Experimental results

Rb2LiLaBr6 (Ce-doped) by measurement -> density 3.9 g/cm³
TlPb4Sb7As2S18 (boscardinite, calculated from X-ray cell) by measurement -> density 5.355 g/cm³
(NH4)4Mo8O26(H2O)4 (P-1, triclinic, X-ray density) by measurement -> density 3.15 g/cm³
Cr2(SO4)3(H2O)15 (powder) by measurement -> density 1.695 g/cm³
Ce3Al (hexagonal) by measurement -> density 6.342 g/cm³
Fe2Si by measurement -> density 7 g/cm³
Li2MnSnSe4 (orthorhombic) by measurement -> density 4.126 g/cm³
KAl2(AlSi3O10)(OH)2 (C2/c, muscovite-2M2, calculated from X-ray cell) by measurement -> density 2.8 g/cm³